Laboratory data

formula, source, Curie temperature [K]
Pr0.6Ca0.1Sr0.3MnO3, experimental, 270
TlNiF3 (6H hexagonal perovskite), experimental, 150